Experiments find that WRh (P63/mmc, ε, hcp A3 Mg-type) has a unit cell of a = 2.708 Å, c = 4.328 Å.
Experiments find that Al2DyGe2 (P4/mbm, Mo2FeB2 type) has a unit cell of a = 7.019 Å, c = 4.291 Å.
Experiment gives CuTi (P4/nmm, θ-CuTi) a unit cell of a = 3.118 Å, c = 5.921 Å.
Experiments find that MoO3 has a unit cell of b = 13.8 Å, c = 3.7 Å.
Experiment gives LaFeO3 (orthorhombic) a unit cell of b = 7.85 Å.
Experiment gives Nb3In (Pm-3n, A15) a unit cell of a = 5.303 Å.
Experiments find that Tm6MnGe2S14 (P63, hexagonal) has a unit cell of c = 5.84 Å.
Experiments find that Ge (experimental reference value) has a unit cell of a = 5.65 Å.
Experiment gives Ca12Al14O33(H2O) (cubic, hydrated C12A7, about 1.4 wt% water) a unit cell of a = 11.987 Å.
Experiments find that PbBeF4 (barite type) has a unit cell of a = 8.435 Å, b = 5.341 Å, c = 6.875 Å.
Experiments find that Ac (Fm-3m, fcc) has a unit cell of a = 5.315 Å.
Experiment gives Hf (P63/mmc, alpha, hcp) a unit cell of a = 3.187 Å.
Experiment gives W3Ru2 (sigma, approximate composition, phase stable only above 1650 C) a unit cell of a = 9.55 Å.
Experiment gives SrTe (Fm-3m, rock-salt (B1)) a unit cell of a = 6.659 Å.
Experiment gives NaLuS2 (R-3m, α-NaFeO2 type) a unit cell of a = 3.885 Å, c = 19.87 Å.
Experiments find that Th2(PO4)2(HPO4)(H2O) (powder, orthorhombic, 298 K) has a unit cell of a = 21.368 Å, b = 6.695 Å, c = 7.023 Å.
Experiment gives PbBi2Te2S2 (aleksite) a unit cell of a = 4.238 Å, c = 79.76 Å.
Experiment gives Ca10(SiO4)3(SO4)3(OH)2 (hydroxylellestadite, hexagonal) a unit cell of a = 9.484 Å.
Experiment gives GeO2 (hexagonal) a unit cell of a = 4.986 Å, c = 5.647 Å.
Experiments find that Ni49Mn27Al24 (film, sputtered, annealed 1 h at 500 C, A2-disordered, Heusler (L21-type) cell) has a unit cell of a = 5.85 Å.
Experiment gives Ba2Zn7F18 a unit cell of a = 7.032 Å, b = 7.292 Å, c = 7.505 Å.
Experiments find that NaCr(SiO3)2 (diopside) has a unit cell of a = 9.55 Å, b = 8.712 Å, c = 5.273 Å.
Experiment gives LaCrO3 (orthorhombic, Pnma setting) a unit cell of a = 5.486 Å, b = 7.768 Å, c = 5.525 Å.
Experiment gives AuGa2 (Fm-3m, fluorite, 298 K) a unit cell of a = 6.08 Å.